| formula | defect level above the valence band [eV], experimental |
|---|---|
| Si (acceptor, substitutional, for Au) | 0.61 |
| Si (donor, for Pt) | 0.31 |
| Ge (acceptor, first of three levels, for Pt) | 0.04 |
| GaAs (shallow acceptor, for Mg) | 0.028 |
| GaN (film, donor level of C on N site, p-type Mg-doped, for C) | 0.29 |
| CdS (for Cd vacancy) | 0.8 |
| InP (acceptor, for Fe) | 0.73 |
| Si (acceptor, second level, for Zn) | 0.3 |
| Ge (acceptor ionisation energy, for Ga) | 0.011 |
| Si (interstitial, double donor, for Ti) | 0.28 |
| Si (acceptor, X-center, both substitutional, for Ga-C pair) | 0.0572 |
| ZrO2 (film, nanocrystalline, for O vacancy) | 4.2 |
| Si (positive ion state (A+), donor level, for Au) | 0.35 |
| GaAs (double donor, +/++ level, As on Ga site, for As antisite) | 0.54 |
| Si (acceptor level, light-induced BO defect, negative-U, for boron-oxygen defect) | 0.26 |
| Si (donor, (+/0), activation enthalpy, for NiH complex) | 0.49 |
| In0.53Ga0.47As (acceptor, Mn on group III site, for Mn) | 0.05 |
| GaAs (Cr3+/Cr4+ transition, hole trap, isolated Cr on Ga site, optical threshold at low temperature, for Cr) | 0.45 |
| Si (donor, p-type, emission enthalpy, for Au, 250 to 300 K) | 0.353 |
| GaAs (F-43m, zincblende, acceptor, for Li) | 0.143 |
| Ge (Fd-3m, diamond, shallow acceptor, for Ga) | 0.011 |
| Ge (acceptor, second of three levels, for Au) | 0.59 |
| GaN (C on N site, level of the green luminescence (GL) band, for C) | 0.54 |
| GaP (donor, substitutional, for Ti, 77 to 350 K) | 1 |
| Si (band of levels, deformed p-type, for 60° dislocation) | 0.34 |
| Ge (first acceptor level of double acceptor, substitutional, for Fe) | 0.34 |
| InSb (F-43m, acceptor, for Cu) | 0.028 |
| GaAs (acceptor, shallower of two levels, for Fe) | 0.2 |
| C (diamond, acceptor, substitutional, for B) | 0.37 |
| GaAs (acceptor, Ga site, for Cd) | 0.0345 |
| Ge (double acceptor, first level, singly ionized Zn-, for Zn) | 0.03 |
| Ge (acceptor, ionization energy, for Cd) | 0.054 |